Experimental results

Experiments find that Si (298 to 673 K) has a linear thermal expansion coefficient of 3.5 10⁻⁶/K.
Experiment gives SiO2 (β1 tridymite, mean from 25 °C, range spans phase transition, 298 to 436 K) a linear thermal expansion coefficient of 28 10⁻⁶/K.
Experiment gives W (381 um diameter fiber) a linear thermal expansion coefficient of 4.5 10⁻⁶/K.
Experiments find that Mo (Im-3m, bcc, 293 to 373 K) has a linear thermal expansion coefficient of 5 10⁻⁶/K.
Experiments find that Y (hcp) has a linear thermal expansion coefficient of 11 10⁻⁶/K.
Experiment gives Mg2SiO4 (forsterite, Pbnm setting, along a, 296 to 1873 K) a linear thermal expansion coefficient of 11 10⁻⁶/K.
Experiments find that HfB2 (293 to 2478 K) has a linear thermal expansion coefficient of 7.6 10⁻⁶/K.
Experiment gives Gd2SiO5 (along [001]) a linear thermal expansion coefficient of 6.4 10⁻⁶/K.
Experiment gives Cr2Mo3O12 (monoclinic, along a, 298 to 723 K) a linear thermal expansion coefficient of 8.9 10⁻⁶/K.
Experiments find that Se (along c, 350 K) has a linear thermal expansion coefficient of -11 10⁻⁶/K.
Experiments find that Pr0.6Sr0.4MnO3 (perovskite, temperature range not clearly stated) has a linear thermal expansion coefficient of 12 10⁻⁶/K.
Experiment gives Os (in the basal plane, 773 K) a linear thermal expansion coefficient of 5.8 10⁻⁶/K.
Experiments find that CdGeP2 (amorphous, 300 K) has a linear thermal expansion coefficient of 5.2 10⁻⁶/K.
Experiment gives Ni (linear term at 0 C of quadratic fit to measured length, 273 K) a linear thermal expansion coefficient of 12 10⁻⁶/K.
Experiment gives B4C (carbon-rich boron carbide, 273 to 1273 K) a linear thermal expansion coefficient of 5.7 10⁻⁶/K.
Experiment gives SiO2 (amorphous, vitreous, 300 K) a linear thermal expansion coefficient of 0.42 10⁻⁶/K.
Experiments find that Si (Fd-3m, diamond structure, 120 K) has a linear thermal expansion coefficient of -0.05 10⁻⁶/K.
Experiment gives Si (Fd-3m, diamond, 300 K) a linear thermal expansion coefficient of 2.6 10⁻⁶/K.
Experiments find that SiO2 (amorphous, quartz glass) has a linear thermal expansion coefficient of 0.57 10⁻⁶/K.
Experiment gives BeO (ceramic, 773 K) a linear thermal expansion coefficient of 7.6 10⁻⁶/K.
Experiments find that TiO2 (along c, 298 K) has a linear thermal expansion coefficient of 9.8 10⁻⁶/K.
Experiments find that ZrV2O7 (Pa-3, ceramic, cubic, minor ZrO2 impurity, 425 to 750 K) has a linear thermal expansion coefficient of -4.8 10⁻⁶/K.
Experiments find that CaF2 (Fm-3m, fluorite, 273 K) has a linear thermal expansion coefficient of 18 10⁻⁶/K.
Experiments find that VO2 (along a, 373 to 673 K) has a linear thermal expansion coefficient of 8.5 10⁻⁶/K.